Experimental results

formula	magnetic order (lab-measured)
FeBe2	ferromagnetic
La0.67Ca0.33Mn0.8Co0.2O3	ferromagnetic
BiFeO3 (R3c, perovskite, R3c, G-type, weak magnetization)	antiferromagnetic
Ce2O3 (hexagonal)	antiferromagnetic